Experimental results

Task: give the experimental result for CuS (half of normal resistance lost).
Answer: superconducting temperature 1.6 K

Q: What superconducting temperature has been measured for DyBa2Cu3O7 (orthorhombic YBa2Cu3O7 type, resistive midpoint, oxygen content 7-y)?
A: 92.7 K.

Q: What superconducting temperature has been measured for HfAs1.7Se0.2 (P4/nmm, PbFCl type)?
A: 0.52 K.

Task: give the experimental result for NbOs2 (I-43m, A12 (chi phase)).
Answer: superconducting temperature 2.86 K

Task: give the experimental result for Zr0.8B2 (P6/mmm, polycrystal, AlB2 type, arc-melted, not annealed).
Answer: superconducting temperature 5 K

Task: give the experimental result for UPd2Al3 (polycrystal).
Answer: superconducting temperature 2 K

Task: give the experimental result for La80Au20 (amorphous, liquid-quenched metallic glass).
Answer: superconducting temperature 3.5 K

Task: give the experimental result for CuBa2Ca3Cu4O11 (Cu-1234, highest reported, ideal formula).
Answer: superconducting temperature 117 K